Q: What density has been measured for KO2?
A: 2.14 g/cm³.